As measured, Mo0.48Rh0.32P0.2 (amorphous) is found to have a superconducting temperature of 6.5 K.
As measured, YBa2Cu3O6.6 (approximate, sample with poorer chain oxygen ordering) is found to have a superconducting temperature of 53 K.